composition, source, standard entropy [J/(mol K)]
"Ca3(PO4)2 (β, low-temperature form, 298 K)", lab-measured, 236
Ag (298 K), lab-measured, 42.5
"PbO (yellow, 298 K)", lab-measured, 67.4
"CaTiSiO5 (sphene, 298 K)", lab-measured, 129.2
Sb4O6 (298 K), lab-measured, 220.9
"Cd3As2 (tetragonal, 298 K)", lab-measured, 207.1
GaP (cubic), lab-measured, 51
KOH (298 K), lab-measured, 79.29